Band-gap energy
- AuZn₃: 0 eV
- Ag0.5In0.5ZnS2: 1.95 eV